composition & method & hyperfine field [T] \\
\hline
YbAs (for Yb) & experiment & 87 \\
Fe2O3 (R-3c, hematite (α), weakly ferromagnetic state, for Fe, 77 K) & experiment & 54 \\
NpIr2 (for Np, 4.2 K) & experiment & 108 \\
Fe2O3 (R-3c, powder, hematite, unshocked starting powder mixed with ZnO, for Fe, 298 K) & experiment & 52 \\
Gd2Fe14B (4g site, for B, 4.2 K) & experiment & 2.4 \\